According to lab measurements, NaClO3 (473 K) has a piezoelectric coefficient d14 of 5.4 pC/N.
According to lab measurements, CsH2AsO4 (tetragonal) has a piezoelectric coefficient d14 of 5.6 pC/N.
According to lab measurements, AlPO4 (sign undetermined) has a piezoelectric coefficient d14 of 1.5 pC/N.
According to lab measurements, InAs has a piezoelectric coefficient d14 of 1.14 pC/N.
According to lab measurements, GaPO4 (low-temperature form, point group 32, IEC 758 sign convention, 298 K) has a piezoelectric coefficient d14 of 1.9 pC/N.
According to lab measurements, NaBrO3 (473 K) has a piezoelectric coefficient d14 of 5.1 pC/N.
In the laboratory, NiSO4(H2O)6 shows a piezoelectric coefficient d14 of -5.3 pC/N.
According to lab measurements, KH2PO4 has a piezoelectric coefficient d14 of 1.3 pC/N.